Reported measurements

compound & method & bulk modulus [GPa] \\
\hline
Bi2Sr2CaCu2O8 (85 K superconducting phase, tetragonal cell assumed) & experiment & 61 \\
CuCrO2 (R-3m, powder, delafossite, rhombohedral) & experiment & 156 \\
ThN (Fm-3m, NaCl-type) & experiment & 175 \\
RbCl & experiment & 16.7 \\
Li (Im-3m, bcc, annealed, 298 K) & experiment & 11.402 \\
UO2 & experiment & 207 \\
SiC (P63mc, 6H, pressure derivative fixed at 4.19) & experiment & 218.4 \\
Mg0.8Fe0.2SiO3 (Pbca, orthorhombic pyroxene, adiabatic, 298 K) & experiment & 109.4 \\
C (Fd-3m, diamond, adiabatic, 300.7 K) & experiment & 441.8 \\
CaSrZnYbLi0.55Mg0.45 (amorphous) & experiment & 12.4 \\
CuAlS2 (I-42d, chalcopyrite) & experiment & 99 \\
In & experiment & 41.9 \\
YBa2Cu3O6.9 (powder) & experiment & 150 \\
Ni (polycrystal, 300 K) & experiment & 190 \\
Fe0.866Si0.134 (ε (hcp), high-pressure phase, extrapolated to zero pressure, derivative assumed 4) & experiment & 188 \\
Si (300 K) & experiment & 99.3 \\